Laboratory data

composition, source, density [g/cm³]
"Cd (hexagonal, 300 K)", lab-measured, 8.652
"Ca2MgSi2O7 (akermanite, 298 K)", lab-measured, 2.9375
Rb2CO3, lab-measured, 3.468
"USi2 (α, tetragonal)", lab-measured, 8.98
"ScN (Fm-3m, B1)", lab-measured, 4.21
"NaAlSi2O6 (jadeite, natural mineral, from specific gravity)", lab-measured, 3.245
NaF, lab-measured, 2.828
Zn3(PO4)2(H2O)4, lab-measured, 3.03
"PbMoO4 (wulfenite, 298 K)", lab-measured, 6.9
"PtSb2 (Pa-3, geversite)", lab-measured, 10.97
"Pb (Fm-3m, fcc, 298 K)", lab-measured, 11.3
Ba(N3)2 (P21/m), lab-measured, 3.22
"BiPS4 (Ibca, directly measured density)", lab-measured, 4.18
"FeSO4(H2O)7 (P21/c, melanterite, from X-ray cell)", lab-measured, 1.893
"CaCe2(CO3)3F2 (parisite-(Ce), hexagonal)", lab-measured, 4.32
"BaZn0.5Os0.5O3 (perovskite, from unit-cell volume)", lab-measured, 7.839
"CsHF2 (tetragonal, 298 K)", lab-measured, 3.86
"MgSiO3 (ilmenite, 298 K)", lab-measured, 3.807
"Na (hcp, 5 K)", lab-measured, 1.009
"Pb2Mn2Si2O9 (Pbcn, kentrolite)", lab-measured, 6.19
As, lab-measured, 5.9
Fe0.828Ni0.172 (initial density of shock samples), lab-measured, 7.96
NaB5O8(H2O)5 (triclinic), lab-measured, 1.71
"YLiF4 (undoped, 300 K)", lab-measured, 3.99